Laboratory data

When NaCl (for Na, 623 to 823 K) is measured, the activation energy of diffusion is 0.767 eV.
Researchers measured H2O (ice, self-diffusion, for O) and found that its activation energy of diffusion is 0.68 eV.
When Si (1H isotope, intrinsic silicon, for H, 1373 to 1473 K) is measured, the activation energy of diffusion is 0.48 eV.
Researchers measured InAs (for Ag) and found that its activation energy of diffusion is 0.26 eV.
Researchers measured Se (amorphous, for Sb) and found that its activation energy of diffusion is 0.29 eV.
Researchers measured NaCl (Fm-3m, NaCl type, for Na, 873 to 999 K) and found that its activation energy of diffusion is 1.97 eV.
When Si (implanted layer, dose 1e13 per cm2, for In) is measured, the activation energy of diffusion is 4.19 eV.
Researchers measured Nb (α, for H, 123 to 273 K) and found that its activation energy of diffusion is 0.06808 eV.
When Fe (dilute, paramagnetic range below 911 C, for Cu, 1033 to 1184 K) is measured, the activation energy of diffusion is 2.4736 eV.
When SiC (heavily Al-doped p-type, for B) is measured, the activation energy of diffusion is 3.4 eV.
Researchers measured Zn (anisotropic, for Zn) and found that its activation energy of diffusion is 0.88 eV.
Researchers measured Ag (for Ag, 773 to 1223 K) and found that its activation energy of diffusion is 1.94 eV.